Reported measurements

Task: give the experimental result for GaN (P63mc, wurtzite, hydrostatic pressure).
Answer: pressure slope of the gap 39 meV/GPa

Task: give the experimental result for GaP (F-43m, zincblende, 300 K).
Answer: pressure slope of the gap -11.1 meV/GPa

Task: give the experimental result for As2Se3 (absorption edge shift at 2.00 eV photon energy, optical absorption edge, 274 K).
Answer: pressure slope of the gap -140 meV/GPa

Q: What pressure slope of the gap has been measured for Si (conduction minimum at X)?
A: -15 meV/GPa.

Task: give the experimental result for GaAs (amorphous, film, optical gap, sputtered, fully annealed).
Answer: pressure slope of the gap 7 meV/GPa

Q: What pressure slope of the gap has been measured for Te (trigonal, light polarized perpendicular to c, direct, at zero pressure, optical absorption edge, in the basal plane)?
A: -220 meV/GPa.

Task: give the experimental result for InN (P63mc, wurtzite).
Answer: pressure slope of the gap 31 meV/GPa

Task: give the experimental result for GaAs (film, direct gap, high-purity n-type, 0-40 kbar, photoluminescence and excitation spectroscopy, 4.2 K).
Answer: pressure slope of the gap 107.3 meV/GPa

Task: give the experimental result for InN (P63mc, wurtzite).
Answer: pressure slope of the gap 30 meV/GPa

Q: What pressure slope of the gap has been measured for Si (diamond, indirect gap)?
A: -15 meV/GPa.

Task: give the experimental result for As2Se3 (300 K).
Answer: pressure slope of the gap -170 meV/GPa

Task: give the experimental result for GaN (film, homoepitaxial, at zero pressure, A exciton shift plus binding-energy correction, reflectance, 10 K).
Answer: pressure slope of the gap 43 meV/GPa